Laboratory data

formula, source, thermal conductivity [W/(m K)]
"Li (Im-3m, bcc, 293.15 K)", measured, 84.7
"C (Fd-3m, diamond, 298 K)", measured, 1000
K (at STP), measured, 99
Ni0.889Cr0.111 (673 K), measured, 24.656
"Sn24P19.3I8 (cationic clathrate, total)", measured, 1.5
"MgO (ceramic, corrected to zero porosity, 1473 K)", measured, 6.112
Be (near room temperature), measured, 200
MgO (1400 K), measured, 7
"MgO (ceramic, 99.6% purity, bulk density 3.4 g/cm3)", measured, 42
"BeO (ceramic, 99% pure, 299 K)", measured, 242
"ZrN (Fm-3m, rock salt)", measured, 20.9
Mo (873 K), measured, 105.6
"Ca5In2Sb6 (Pbam, 900 K)", measured, 0.8
"MgAl2O4 (Fd-3m, spinel, 1273 K)", measured, 5.82
TiC (CVD coating material), measured, 17
"PbS (7.6e+19 carriers per cm³, total, n-type, 1% Sb-doped, 298 K)", measured, 4.09